Measured properties

[measured] MgCl2 (298 K): standard entropy = 21.48 cal/(mol K)
[measured] PbI2 (298 K): standard entropy = 42.3 cal/(mol K)
[measured] CoS0.89 (298 K): standard entropy = 12.5 cal/(mol K)
[measured] CdF2 (298 K): standard entropy = 19 cal/(mol K)
[measured] FeS (iron-rich pyrrhotite, α, 298 K): standard entropy = 14.41 cal/(mol K)
[measured] SiO2 (alpha-cristobalite, 298 K): standard entropy = 10.372 cal/(mol K)
[measured] Fe0.95O (wüstite, 298 K): standard entropy = 12.9 cal/(mol K)
[measured] TiBr4 (298 K): standard entropy = 58 cal/(mol K)
[measured] Mn(IO3)2 (298 K): standard entropy = 58.1 cal/(mol K)
[measured] Li2O2 (hexagonal): standard entropy = 13.5 cal/(mol K)
[measured] ZnI2 (298 K): standard entropy = 38 cal/(mol K)
[measured] Tl (α, 298 K): standard entropy = 15.4 cal/(mol K)
[measured] C (Fd-3m, diamond, 298 K): standard entropy = 0.58 cal/(mol K)
[measured] Na2Al2Si2O8 (crystalline, not glass, 298 K): standard entropy = 58.75 cal/(mol K)
[measured] Se (298 K): standard entropy = 10.1 cal/(mol K)
[measured] Mg3Bi2 (298 K): standard entropy = 45.85 cal/(mol K)